Reported measurements

## CrO3 (crystalline)
Measured results
optical gap: 2.0 eV

## Al0.0909Ga0.9091N (P63mc, film, wurtzite, n-type unintentionally doped, on sapphire, UV-VIS transmission, 298 K)
Measured results
optical gap: 3.7 eV

## MoSe2 (film, optical absorption)
Measured results
optical gap: 1.41 eV

## GaO(OH) (film, α, direct allowed transition, sol-gel dip-coated film on quartz, UV-VIS absorption)
Measured results
optical gap: 5.27 eV

## Si (amorphous, film, low-pressure CVD, under 1% H, from linear extrapolation of sqrt(eps2), ellipsometry)
Measured results
optical gap: 1.39 eV

## Si0.063Ge0.937 (amorphous, film, hydrogenated (a-SiGe:H), Tauc gap, Ge fraction from XPS, Tauc plot)
Measured results
optical gap: 1.22 eV

## WO3 (film, sputtered polycrystalline film, UV-vis Tauc plot)
Measured results
optical gap: 2.68 eV

## GaN (F-43m, film, zincblende, free-exciton transition (heavy/light hole), not corrected for exciton binding, nearly unstrained layer on 3C-SiC, photoreflectance, 5 K)
Measured results
optical gap: 3.27 eV

## YbTe (Fm-3m, optical absorption)
Measured results
optical gap: 1.8 eV

## GaAs0.10P0.88N0.02 (film, nominal composition, annealed, on GaP(001), reflection/transmission absorption edge)
Measured results
optical gap: 1.8 eV

## Cu2ZnSnS1.04Se2.96 (film, kesterite, nominal formula, Cu-poor film, S/(S+Se) from EDS, external quantum efficiency)
Measured results
optical gap: 1.1 eV

## MoO3 (Pnma, powder, α, orthorhombic, nanoplates 200 to 300 nm thick, approximate value, diffuse reflectance spectroscopy)
Measured results
optical gap: 2.95 eV

## CoGa2O4 (Fd-3m, spinel, ellipsometry)
Measured results
optical gap: 3.55 eV

## HgIn2Te4 (n-type, optical measurements)
Measured results
optical gap: 0.86 eV

## Si (amorphous, film, hydrogenated a-Si:H, remote PECVD, sqrt(eps2) extrapolation, spectroscopic ellipsometry, 298 K)
Measured results
optical gap: 1.7 eV

## HfO2 (film, effective gap at onset of strong absorption, nanocrystalline film, weaker sub-gap absorption below, VUV ellipsometry and photoconductivity)
Measured results
optical gap: 5.8 eV

## Al0.2Ga0.8N (film, n-type, on sapphire, from transmission cut-off near 320 nm, nominal composition, optical transmission)
Measured results
optical gap: 3.88 eV

## CdTe (film, CdCl2 treated, electrodeposited n-CdTe/p-CdTe on CdS/FTO/glass, optical absorption)
Measured results
optical gap: 1.47 eV

## Bi3.75Nd0.25Ti3O12 (film)
Measured results
optical gap: 3.56 eV

## As2Se3 (amorphous, film, photon energy where absorption coefficient is 10^4 cm-1, photocapacitance spectroscopy, 300 K)
Measured results
optical gap: 1.76 eV

## WO3 (film, anodised nanoporous layer, UV-vis absorption edge)
Measured results
optical gap: 2.92 eV

## MoO3 (Pnma, film, α, orthorhombic, direct Tauc plot, polycrystalline, annealed in oxygen at 473 K, transmittance)
Measured results
optical gap: 3.13 eV

## TiO2 (I41/amd, film, anatase, indirect, spray-deposited, 140 nm thick, Tauc plot)
Measured results
optical gap: 3.57 eV

## BiOBr (Tauc plot)
Measured results
optical gap: 2.84 eV

## CdS0.8Te0.2 (P63mc, film, wurtzite, direct allowed transition, optical transmission)
Measured results
optical gap: 2.0 eV

## Si (amorphous, film, hydrogenated, plasma CVD film)
Measured results
optical gap: 1.73 eV

## ZnO (film, undoped sol-gel film, optical transmission)
Measured results
optical gap: 3.18 eV

## In2O3 (film, direct allowed, 74.3 nm thick, annealed at 400 C, Tauc plot)
Measured results
optical gap: 3.62 eV

## Zn3In2S6 (hexagonal)
Measured results
optical gap: 2.8 eV

## V2O5 (E parallel to c, along c)
Measured results
optical gap: 2.25 eV

## Cu2FeSnSe4 (film, stannite, approximate, film grown at 400 C, UV-visible spectrophotometry)
Measured results
optical gap: 1.18 eV

## In2Te3 (α, 300 K)
Measured results
optical gap: 1.11 eV